Task: give the experimental result for NaHS (298 K).
Answer: formation enthalpy -236.4 kJ/mol

Q: What formation enthalpy has been measured for NH4HSe (298.15 K)?
A: -132 kJ/mol.